Experimental results

formula	optical gap (lab-measured) [eV]
Bi2Te2.79Se0.21 (film, 3.4e+19 carriers per cm³, n-type, absorption edge not corrected for Burstein-Moss shift, FTIR transmission, 298 K)	0.19
CdS (film, hexagonal, chemical bath deposited, about 70 nm thick, optical absorption edge)	2.38
SiC (P63mc, 4H, exciton energy gap, 0 K)	3.27
LiNbO3 (film, direct allowed, RF sputtered at 550 C offset from erosion zone, as-grown, optical absorption)	4.2
Ge13Te67Ga20 (amorphous, film, as-deposited, spectroscopic ellipsometry)	0.95
Se0.3Te0.7 (approximate, nominal composition, optical absorption)	0.6
ZrSe3 (optical absorption)	1.25
In2O3 (film, cubic, direct, spray-pyrolysed, 0.04 mol/l In in solution, Tauc plot)	3.17
CdCr2S4 (Fd-3m, spinel, optical measurements)	1.57
SnO2 (film, sputtered, undoped)	4.13
SiO2 (film, thermally grown at 900-1200 C)	9.0
TiO2 (diffuse reflectance spectroscopy)	3.12
InN (film, direct, a-plane film grown at 530 C, n-type, Burstein-Moss shifted, optical absorption)	0.78
DyMn2O5 (polycrystal, optical conductivity from reflectivity, 298 K)	1.78
SnO2 (film, tetragonal, direct allowed, 2 wt% Al-doped, nanocrystalline, 4.2 nm crystallites, optical absorption, 298 K)	4.04
V2O5 (direct, diffuse reflectance, 298 K)	2.31
ZrS3 (P21/m, ZrSe3 type, diffuse reflectance spectroscopy)	1.91
Al0.86Ga0.14N (multiphoton absorption edge, two-color pump-probe spectroscopy)	5.81
CuSCN (film, film grown by SILAR)	3.72
EuS (4f7 state to 5d conduction band, optical reflectivity)	1.65
ZnS (amorphous, film, direct, as-deposited by chemical bath, optical absorption)	4.01
Zn2Mo3O8 (film)	1.9
CdTe (F-43m, film, cubic, electrodeposited, Tauc plot)	1.45
AgInSe2 (excitonic gap, A exciton energy, absorption, 2 K)	1.25